{"formula": "Mg (hcp, 293 K)", "source": "lab-measured", "resistivity [μΩ cm]": 4.45}
{"formula": "Zn (electrical conductivity, 293 K)", "source": "lab-measured", "resistivity [μΩ cm]": 5.68}
{"formula": "Ni (293 K)", "source": "lab-measured", "resistivity [μΩ cm]": 7.236}
{"formula": "Hf5Ge3", "source": "lab-measured", "resistivity [μΩ cm]": 127.7}
{"formula": "HfB2 (floating-zone crystal, 298 K)", "source": "lab-measured", "resistivity [μΩ cm]": 13.5}
{"formula": "W0.97Re0.03 (1273 K)", "source": "lab-measured", "resistivity [μΩ cm]": 37.8}
{"formula": "Cu (bulk metal)", "source": "lab-measured", "resistivity [μΩ cm]": 1.68}
{"formula": "Fe (pure, 293 K)", "source": "lab-measured", "resistivity [μΩ cm]": 10}
{"formula": "Ni (not hard-drawn)", "source": "lab-measured", "resistivity [μΩ cm]": 8.7}
{"formula": "Ag (1033 K)", "source": "lab-measured", "resistivity [μΩ cm]": 6.7}
{"formula": "Be (at standard temperature, along c)", "source": "lab-measured", "resistivity [μΩ cm]": 3.58}
{"formula": "Hg (solid, solid at melting point, mean over directions, 234.3 K)", "source": "lab-measured", "resistivity [μΩ cm]": 21.9}